| composition | unit cell, measured |
|---|---|
| ZrCuGe (orthorhombic, Pbnm setting) | a = 7.383 Å, b = 6.547 Å, c = 3.998 Å |
| NaSbO3 (E2_2 type (ilmenite)) | a = 5.33 Å, c = 15.98 Å |